Values from experiment

Fe2O3 (hematite (α)) by measurement -> density 5.27 g/cm³
Cs2LiLaBr6 (elpasolite, approximate value, Ce-doped) by measurement -> density 4.1 g/cm³